Experimental results

In the laboratory, ZnSiAs2 (I-42d, 8e+16 carriers per cm³, chalcopyrite, doped with 2 wt% Mn, p-type, 293 K) shows a hole mobility of 2.13 cm²/(V s).
In the laboratory, SnS (Pnma, orthorhombic, in the basal plane) shows a hole mobility of 90 cm²/(V s).
In the laboratory, BP (F-43m, 1e+18 carriers per cm³, zincblende, p-type, 300 K) shows a hole mobility of 500 cm²/(V s).
According to lab measurements, Sb2Te3 (film, 1.4e+20 carriers per cm³, p-type, in film plane, nanocrystalline sputtered, Hall, 316 K) has a hole mobility of 27 cm²/(V s).
In the laboratory, Si (film, 2.1e+16 carriers per cm³, p-type, 1.5 um heteroepitaxial (100) film on sapphire, deposited at 1000 C, after oxidation, Hall) shows a hole mobility of 220 cm²/(V s).
In the laboratory, GaAs (F-43m, zincblende, 293 K) shows a hole mobility of 300 cm²/(V s).
In the laboratory, Si (film, approximate, p-type 0.1 ohm cm, 1 um epitaxial film on spinel, Hall) shows a hole mobility of 200 cm²/(V s).
According to lab measurements, CuGaSe2 (I-42d, 5e+18 carriers per cm³, chalcopyrite, p-type, annealed under maximum S or Se pressure, 298 K) has a hole mobility of 20 cm²/(V s).
According to lab measurements, Cr2O3 (R-3c, ceramic, 873 K) has a hole mobility of 0.76 cm²/(V s).
According to lab measurements, Si (Fd-3m, diamond, acceptor density about 1e17 cm-3, 300 K) has a hole mobility of 350 cm²/(V s).
In the laboratory, Ge (film, 2e+16 carriers per cm³, p-type epitaxial film 1.5-3 um on Si(100), 295 K) shows a hole mobility of 600 cm²/(V s).
In the laboratory, PtSb2 (Pa-3, pyrite, p-type, Rh-doped, R_H = 0.422 cm3/As, Hall, 4.2 K) shows a hole mobility of 1300 cm²/(V s).
According to lab measurements, GaP (highest value obtained, drift, 300 K) has a hole mobility of 135 cm²/(V s).
According to lab measurements, GaAs (F-43m, zincblende, high purity, 300 K) has a hole mobility of 400 cm²/(V s).
According to lab measurements, ZnAs2 (monoclinic, 300 K) has a hole mobility of 50 cm²/(V s).